{"formula": "Y3Fe5O12 (garnet, ferrimagnetic)", "source": "experimental", "Curie temperature [K]": 559}
{"formula": "Ni2MnSb (Fm-3m, L2_1)", "source": "experimental", "Curie temperature [K]": 334}
{"formula": "Zr0.85Nb0.15Fe2", "source": "experimental", "Curie temperature [K]": 490}
{"formula": "CoCr2O4 (Fd-3m, polycrystal, spinel, ferrimagnetic onset)", "source": "experimental", "Curie temperature [K]": 96}
{"formula": "Fe3GeTe2 (monolayer, exfoliated monolayer)", "source": "experimental", "Curie temperature [K]": 130}
{"formula": "Er (ferromagnetic spiral (conical) to complex spiral transition)", "source": "experimental", "Curie temperature [K]": 20}
{"formula": "Ni0.488Fe0.512 (50 wt% Ni permalloy)", "source": "experimental", "Curie temperature [K]": 773}
{"formula": "Gd0.139Er0.861Al2", "source": "experimental", "Curie temperature [K]": 40}